The accepted value for the bandgap of Zn3P2 is around 1.5 eV. What is the bandgap of Cu0.7Zn0.3? It has none, as it is a metal.